Measured properties

[experimental] LaFe7Al6 (Fm-3c, NaZn13 type): unit cell = a = 11.83 Å
[experimental] Mg4Al8Si2O20 (sapphirine, triclinic): unit cell = a = 9.85 Å, b = 8.62 Å, c = 9.97 Å
[experimental] Pu2C3 (I-43d, Pu2C3 type): unit cell = a = 8.13 Å
[experimental] Cu2EuGeS4 (polycrystal, trigonal): unit cell = a = 6.1 Å, c = 15.22 Å